Values from experiment

compound, source, work function [eV]
"Si (tip cleaned by argon ion sputtering, in ultrahigh vacuum)", lab-measured, 4.7
"W (Richardson value, extrapolated to 0 K)", lab-measured, 4.5
Sn (clean surface in vacuum), lab-measured, 4.4
"InP (F-43m, 5e+15 carriers per cm³, zincblende, n-type, 300 K)", lab-measured, 4.7
Pt ((111) face), lab-measured, 5.8
"Mg (typical value, 293 K)", lab-measured, 3.8
C (thermionic), lab-measured, 5
Fe, lab-measured, 4.2
"W ((110) face, 2300 K)", lab-measured, 5.2
Ru ((001) face), lab-measured, 5.4
Th (polycrystal), lab-measured, 3.3
TaB2 (extrapolated to 0 K from linear high-temperature dependence), lab-measured, 4.1
"Cs11O3 (approximate, from photoemission cutoff)", lab-measured, 1.4
Cs, lab-measured, 1.9
NbB (extrapolated to 0 K from linear high-temperature dependence), lab-measured, 3.6
Si (intrinsic), lab-measured, 4.6